Measurements on Rh (conductivity, 273 K) yield a resistivity of 4.69 μΩ cm.

By experiment, one obtains for NiAl (Pm-3m, CsCl structure, 298 K) a resistivity of 9.8 μΩ cm.

Measurements on Ti (film, thin film, differential resistivity) yield a resistivity of 58 μΩ cm.

Measurements on Ir (1000 K) yield a resistivity of 20.4 μΩ cm.

By experiment, one obtains for Cd a resistivity of 6.831 μΩ cm.

By experiment, one obtains for Ga (at normal temperature, along b) a resistivity of 7.85 μΩ cm.

By experiment, one obtains for Mg (273 K) a resistivity of 4.42 μΩ cm.

Measurements on U (orthorhombic) yield a resistivity of 32 μΩ cm.